Measurements on LiNO3(H2O)3 (298 K) yield a standard entropy of 223 J/(mol K). By experiment, one obtains for TiO2 (P42/mnm, rutile, 298 K) a standard entropy of 50 J/(mol K). By experiment, one obtains for Ca10(PO4)6F2 (P63/m, fluorapatite, 298 K) a standard entropy of 776 J/(mol K). By experiment, one obtains for Ir (Fm-3m, fcc, 298 K) a standard entropy of 36 J/(mol K). By experiment, one obtains for Lu2O3 (298.15 K) a standard entropy of 110 J/(mol K). By experiment, one obtains for CaSiO3 (298 K) a standard entropy of 83 J/(mol K). Measurements on Ag2S (rhombic, 298.15 K) yield a standard entropy of 146 J/(mol K). Measurements on Mg3N2 yield a standard entropy of 90 J/(mol K). By experiment, one obtains for UO2Cl2 (Pnma, 298.15 K) a standard entropy of 150 J/(mol K). By experiment, one obtains for Rh (cubic, 298 K) a standard entropy of 32 J/(mol K). By experiment, one obtains for Bi2O3 (bismite, 298 K) a standard entropy of 152 J/(mol K). Measurements on Ni3S2 (298 K) yield a standard entropy of 134 J/(mol K). Measurements on C (Fd-3m, diamond, 298.15 K) yield a standard entropy of 2.4 J/(mol K). By experiment, one obtains for Zn (298 K) a standard entropy of 41 J/(mol K). Measurements on Ho (P63/mmc, A3 (hexagonal), 298 K) yield a standard entropy of 75 J/(mol K). By experiment, one obtains for NaCrO2 (298 K) a standard entropy of 83 J/(mol K). Measurements on Cu2O (cuprite, 298 K) yield a standard entropy of 93 J/(mol K). By experiment, one obtains for CsCl (α, cubic) a standard entropy of 101 J/(mol K). By experiment, one obtains for CoCl2(H2O)2 (298 K) a standard entropy of 188 J/(mol K). By experiment, one obtains for LiBr(H2O)2 a standard entropy of 162 J/(mol K). By experiment, one obtains for PbB4O7 (298 K) a standard entropy of 167 J/(mol K). By experiment, one obtains for S (α, rhombic) a standard entropy of 32 J/(mol K). By experiment, one obtains for Cu2O (298 K) a standard entropy of 92 J/(mol K). By experiment, one obtains for CdGeAs2 a standard entropy of 164 J/(mol K). By experiment, one obtains for CdSb (298 K) a standard entropy of 92 J/(mol K). Measurements on Mn3O4 (298 K) yield a standard entropy of 154 J/(mol K). Measurements on NaAlSi3O8 (low albite, adjusted for consistency with phase equilibria, 298 K) yield a standard entropy of 207 J/(mol K). Measurements on UO2 (298 K) yield a standard entropy of 78 J/(mol K). By experiment, one obtains for TiS (298 K) a standard entropy of 56 J/(mol K). Measurements on Bi2Se3O9 (polycrystal, 298.15 K) yield a standard entropy of 392 J/(mol K). Measurements on Ni3C (298 K) yield a standard entropy of 106 J/(mol K). By experiment, one obtains for HgO (yellow, 298 K) a standard entropy of 73 J/(mol K).